By experiment, one obtains for In2O3 (Ia-3, bixbyite) an electronic permittivity of 4.6.
Measurements on Ca5(PO4)3F (apatite, in the basal plane) yield an electronic permittivity of 2.66.
Measurements on KI (4 K) yield an electronic permittivity of 2.62.
Measurements on NiO yield an electronic permittivity of 5.43.
Measurements on As2S3 (along c, 300 K) yield an electronic permittivity of 7.3.
By experiment, one obtains for HgS (P3221, α, in the basal plane) an electronic permittivity of 6.25.
By experiment, one obtains for Al2O3 (R-3c, corundum, at optical frequencies, along c) an electronic permittivity of 3.1.
By experiment, one obtains for GeS (along a, 298 K) an electronic permittivity of 14.8.
Measurements on NaCl yield an electronic permittivity of 2.2.
Measurements on Bi2Se3 (R-3m, along c) yield an electronic permittivity of 17.
By experiment, one obtains for MgS (Fm-3m, rock-salt) an electronic permittivity of 5.11.
By experiment, one obtains for NaBr (Fm-3m, rocksalt, long-wavelength electronic) an electronic permittivity of 2.6.